Laboratory data

composition	reflectance (measured) [%]
FeAl2 (at 515 nm)	46.7